Ge (Fd-3m, diamond, 298 K) was studied experimentally, and its electron mobility equals 3800 cm²/(V s).
Ga0.7Al0.3As (film, MBE, Si-doped 1e18 cm-3, approximate value, Hall, 298 K) was studied experimentally, and its electron mobility equals 250 cm²/(V s).
Pb0.91Sn0.09Te (2.4e+17 carriers per cm³, n-type, Hall, 4.2 K) was studied experimentally, and its electron mobility equals 540000 cm²/(V s).
SiC (P63mc, film, 1e+16 carriers per cm³, 6H, n-type homoepitaxial layer, room-temperature carrier density, Hall, 77 K) was studied experimentally, and its electron mobility equals 6050 cm²/(V s).
GaAs (2e+18 carriers per cm³, n-type, low-defect Czochralski crystal, 300 K) was studied experimentally, and its electron mobility equals 3300 cm²/(V s).
As measured, Si (Fd-3m, diamond, typical moderately doped material, 300 K) is found to have an electron mobility of 1500 cm²/(V s).
As measured, InP (film, 2.1e+16 carriers per cm³, n-type epilayer grown by CBE, Hall) is found to have an electron mobility of 2085 cm²/(V s).
As measured, SnO2 (film, 2.8e+20 carriers per cm³, Sb-doped, 500 nm film on Pyrex glass, Hall) is found to have an electron mobility of 5.5 cm²/(V s).
GaAs (film, 5.2e+14 carriers per cm³, n-type, lightly Si-doped, MOVPE with H2 carrier gas, Hall, 300 K) was studied experimentally, and its electron mobility equals 7620 cm²/(V s).
Pb0.78Sn0.22Te (4e+14 carriers per cm³, n-type, 1.4 at.% In, Hall, 77 K) was studied experimentally, and its electron mobility equals 8000 cm²/(V s).
As measured, In0.72Ga0.28As0.60P0.40 (film, 3e+18 carriers per cm³, Ge-doped n-type LPE layer, nominal composition, Hall, 300 K) is found to have an electron mobility of 1044 cm²/(V s).
As measured, TlBiTe2 (5e+19 carriers per cm³, n-type, highly degenerate, Hall, 300 K) is found to have an electron mobility of 64 cm²/(V s).
As measured, In2O3 (film, 1.2e+20 carriers per cm³, undoped, degenerate n-type, 340 nm film) is found to have an electron mobility of 50 cm²/(V s).
As measured, Bi2Te3 (3.4e+19 carriers per cm³, n-type, doped by off-stoichiometry, in the basal plane, Hall, 77 K) is found to have an electron mobility of 2700 cm²/(V s).
GaAs (low doping, 300 K) was studied experimentally, and its electron mobility equals 8500 cm²/(V s).
As measured, GaAs (undoped semi-insulating, LEC-grown, Hall, 300 K) is found to have an electron mobility of 4500 cm²/(V s).